formula	unit cell (experimental)
Ca2Fe0.035Al0.035Si0.93O3.965 (β-Ca2SiO4 type)	a = 5.502 Å, b = 6.75 Å, c = 9.316 Å
AlSeCl (monoclinic)	a = 16.33 Å, b = 12.87 Å, c = 18.17 Å
Zn1.5NiTe0.5O4 (Fd-3m, spinel)	a = 8.505 Å
BaMnO3 (powder, 2H hexagonal perovskite, nominal composition, minor Ba3Mn2O8 and MnO2 present, 298 K)	a = 5.7 Å